Measured properties

formula & method & activation energy of diffusion [eV] \\
\hline
Si (for H, along [111]) & experiment & 0.48 \\
Fe (Im-3m, δ, for O, 1623 to 1773 K) & experiment & 1.0104 \\
AgCl (for Cl, 573 to 723 K) & experiment & 1.78 \\
RbCl (intermediate-temperature region, for Kr, 470 to 581 K) & experiment & 2.04 \\
Si (undoped, self-interstitial contribution to self-diffusion, for Si) & experiment & 5.13 \\
BaF2 (vacancy component, for F, 298 to 1200 K) & experiment & 0.61 \\
V (bcc, for H) & experiment & 0.05 \\
GaAs (intrinsic diffusivity, for Se) & experiment & 4.16 \\
NaCl (ZnCl2-doped crystals, for Zn) & experiment & 0.52 \\
YBa2Cu3O6.78 (powder, water vapour uptake at 270 Pa, for OH, 373 to 423 K) & experiment & 0.6 \\
Mg (anisotropic, for Mg) & experiment & 1.4 \\
TiH0.08 (α, for H, 443 to 703 K) & experiment & 0.56 \\